Measurements on Pd (Fm-3m, fcc, 293 K) yield a density of 11.96 g/cm³.

By experiment, one obtains for MoN (hexagonal, 298 K) a density of 9.2 g/cm³.

By experiment, one obtains for KSmO2 (R-3m, powder, α-NaFeO2 type, directly measured, not X-ray density) a density of 5.43 g/cm³.

Measurements on NaBr (293 K) yield a density of 3.2 g/cm³.

By experiment, one obtains for TlNdTe2 (R-3m, α-NaFeO2 type) a density of 6.9 g/cm³.

Measurements on KH2PO4 yield a density of 2.332 g/cm³.

By experiment, one obtains for POBr3 (194 K) a density of 3.342 g/cm³.

Measurements on Sr2N yield a density of 3.547 g/cm³.

Measurements on LiMnPO4 (Pnma, lithiophilite) yield a density of 3.34 g/cm³.

Measurements on Pr3I(SiS4)2 (monoclinic, calculated from X-ray cell) yield a density of 4.326 g/cm³.

Measurements on ZnO (P63mc, zincite, calculated from X-ray cell) yield a density of 5.699 g/cm³.

Measurements on U2AlCu3 (P63/mmc, MgZn2 type) yield a density of 12.19 g/cm³.

Measurements on Na2H2P2O7(H2O)6 yield a density of 1.8 g/cm³.

Measurements on Ni(ClO3)2(H2O)6 (Pa-3) yield a density of 2.07 g/cm³.

Measurements on ZrBe5 yield a density of 3.598 g/cm³.

Measurements on CsIO4 yield a density of 4.26 g/cm³.

Measurements on Na0.8Ca0.2Al1.2Si2.8O8 (oligoclase) yield a density of 2.64 g/cm³.

Measurements on SiO2 (P3121, α-quartz) yield a density of 2.655 g/cm³.

Measurements on AgCl (Fm-3m, chlorargyrite) yield a density of 5.55 g/cm³.

Measurements on TiO2 (I41/amd, anatase, specific gravity) yield a density of 3.857 g/cm³.

By experiment, one obtains for KCa4Si8O20F(H2O)8 (apophyllite) a density of 2.4 g/cm³.

Measurements on BaTiO3 yield a density of 6.04 g/cm³.

By experiment, one obtains for Al(OH)3 (gibbsite (α), monoclinic) a density of 2.441 g/cm³.

By experiment, one obtains for Cu2MnGeSe4 (orthorhombic, calculated from lattice parameters) a density of 5.26 g/cm³.